Experiments find that V(PO3)3 has a monoclinic angle β of 134.95 °.
Experiment gives La2PdGe6 (La2AlGe6 type) a monoclinic angle β of 100.48 °.
Experiment gives CaMgUO2(CO3)3(H2O)12 (swartzite) a monoclinic angle β of 99.4 °.
Experiments find that Nb17O42F (monoclinic) has a monoclinic angle β of 116.2 °.
Experiments find that CaV6O16(H2O)3 (metahewettite) has a monoclinic angle β of 95 °.
Experiment gives NiRh2Se4 (Cr3S4 type, 298 K) a monoclinic angle β of 92.22 °.
Experiments find that Cs2Hg2USe5 (monoclinic, 153 K) has a monoclinic angle β of 101.86 °.
Experiments find that Dy2Fe2Si2C has a monoclinic angle β of 129.15 °.
Experiments find that (BCl2N3)3 (monoclinic) has a monoclinic angle β of 99.74 °.
Experiments find that CuO (powder, tenorite, 11 K) has a monoclinic angle β of 99.567 °.
Experiment gives (UO2)(SeO4)(H2O)4 a monoclinic angle β of 119.9 °.
Experiments find that Ga2P6O18 has a monoclinic angle β of 105.89 °.
Experiment gives Cs3AlAs2 (monoclinic) a monoclinic angle β of 99.68 °.
Experiment gives Rb6AlSb3 (monoclinic) a monoclinic angle β of 100.7 °.
Experiment gives Al(OH)3 (hydrargillite (gibbsite)) a monoclinic angle β of 85.4 °.
Experiments find that CuBr2 (monoclinic) has a monoclinic angle β of 119.8 °.
Experiment gives AlKP2O7 (FeNaP2O7 (I) type) a monoclinic angle β of 106.69 °.
Experiment gives KMgFeSi4O10(OH)2 (celadonite-1M, 298 K) a monoclinic angle β of 100 °.
Experiment gives Bi0.83Sb1.17Ta0.01O4 (kyawthuite, natural crystal, empirical composition) a monoclinic angle β of 101.19 °.
Experiment gives ZnAs2 a monoclinic angle β of 102.19 °.
Experiment gives Tm3F(Si3O10) (fluorthalenite type) a monoclinic angle β of 97.185 °.
Experiments find that NaAl(AsO4)F (durangite) has a monoclinic angle β of 119.34 °.
Experiments find that NdWO4OH has a monoclinic angle β of 114.5 °.
Experiment gives TaF5 (monoclinic) a monoclinic angle β of 96.3 °.
Experiment gives PbSO3 (scotlandite) a monoclinic angle β of 106.24 °.
Experiments find that Pb7Cu2(OH)2(SO4)4(SiO4)2 (wherryite) has a monoclinic angle β of 91.2 °.
Experiment gives AgAuCl4 a monoclinic angle β of 122.72 °.
Experiments find that VTiO3OH (tivanite) has a monoclinic angle β of 129.79 °.
Experiments find that Al(BH4)3 (C2/c, 150 K) has a monoclinic angle β of 111.9 °.
Experiments find that Pu (α, 298 K) has a monoclinic angle β of 101.97 °.
Experiment gives Na2Ca4Al10Si26O72(H2O)28 (stilbite, typical composition) a monoclinic angle β of 128 °.
Experiments find that Na5Al5Si19O48(H2O)12 (dachiardite) has a monoclinic angle β of 107.9 °.